{"formula": "CsOH (298 K)", "source": "measured", "standard entropy [J/(mol K)]": 98.7}
{"formula": "(Co(NH3)5NO2)(NO3)2 (298.15 K)", "source": "measured", "standard entropy [J/(mol K)]": 350}
{"formula": "Zn(OH)2 (beta)", "source": "measured", "standard entropy [J/(mol K)]": 81.17}
{"formula": "TiO (α, 298 K)", "source": "measured", "standard entropy [J/(mol K)]": 34.74}